| compound | unit cell, measured |
|---|---|
| Na27Ca3Al5(P2O7)12 (R-3, trigonal) | a = 25.438 Å, c = 9.271 Å |
| CaSO4(H2O)2 (gypsum, I2/a cell) | c = 6.522 Å |
| CuLaS2 (monoclinic, unique axis c) | a = 6.646 Å |
| Fe3Si (Fm-3m, powder, D0_3) | a = 5.65 Å |
| PrFeSi (P4/nmm, PbFCl type) | a = 4.072 Å, c = 6.927 Å |
| BeH2 (body-centred orthorhombic) | a = 9.082 Å, b = 4.16 Å, c = 7.707 Å |
| Rb2BeO2 (monoclinic, unique axis c, gamma = 131 deg) | a = 7.46 Å, b = 11.17 Å, c = 5.88 Å |
| (NH4)2H2P2O7 (γ, monoclinic) | b = 11.26 Å, c = 9.06 Å |
| V0.99Re0.01O2 (powder, M1 (monoclinic, MoO2 type), 295 K) | a = 5.751 Å, b = 4.53 Å, c = 5.386 Å |
| Ho3Fe5O12 (Ia-3d, garnet) | a = 12.354 Å |
| CoS (P63/mmc, NiAs type) | a = 3.385 Å, c = 5.213 Å |
| Ca10.5(P0.4V0.6O4)7 (R3c, powder, whitlockite-type) | a = 10.626 Å, c = 37.607 Å |
| LiRbB4O7 | a = 8.626 Å, b = 11.258 Å, c = 12.853 Å |
| BaNH (rocksalt-based, deuterated, BaND) | a = 5.861 Å |
| TiSe2 (1T) | a = 3.54 Å, c = 6.01 Å |
| BaHgSnS4 (β, orthorhombic) | c = 6.618 Å |